Laboratory data

When K3Li2Nb5O15 (K2O:Li2O:Nb2O5 = 28.9:18.1:53.0 mol%) is measured, the unit cell is a = 12.6 Å, c = 3.99 Å.
When Ca0.7La0.2TiO3 is measured, the unit cell is a = 5.43 Å, b = 5.45 Å, c = 7.69 Å.
Researchers measured Fe0.5Mn1.5Nb (P63/mmc, powder, C14, nominal composition, other phases present) and found that its unit cell is a = 4.874 Å, c = 7.988 Å.
When NaBrO3 (P213) is measured, the unit cell is a = 6.706 Å.